CoIn2 (Fddd, CuMg2 type, for Co-Co) by measurement -> bond length 2.7 Å
(Ca2CoO3)0.62CoO2 (powder, misfit-layered, mean apical Co2-O3 in rock-salt-type subsystem, modulated structure, for Co-O) by measurement -> bond length 1.8 Å
Sr2CrO4 (average in tetrahedron T1, for Cr-O) by measurement -> bond length 1.8 Å
CePt4Ge12 (Im-3, filled skutterudite, for Pt-Ge) by measurement -> bond length 2.5 Å
HoAs (Fm-3m, NaCl type (B1), for Ho-As) by measurement -> bond length 2.9 Å
SeOF2NbF5 (Pnma, orthorhombic, for Nb-F) by measurement -> bond length 1.9 Å
Na2Pd(CN)4(H2O)3 (ion 1, C3-N3, uncorrected for thermal motion, for C-N) by measurement -> bond length 1.1 Å
Mn0.25NbS2 (P63/m, Nb(2) site, shorter distance in distorted prism, for Nb-S) by measurement -> bond length 2.5 Å